Values from experiment

Q: What Young's modulus has been measured for C (Fd-3m, diamond, indenter tip)?
A: 1141 GPa.

Task: give the experimental result for Ag (polycrystal, 673 K).
Answer: Young's modulus 67 GPa